LaNi₃Cu₂ is a metal (Eg = 0 eV). Eg(NaLa(WO₄)₂) = 4.07 eV. The valence and conduction bands of La₂O₂SO₄ are separated by 5.3 eV. LaRhSi₂ is metallic, so its band gap is 0 eV. Krypton (Kr) possesses a band gap of about 11.61 eV. KBi₃S₅ possesses a band gap of 1.26 eV.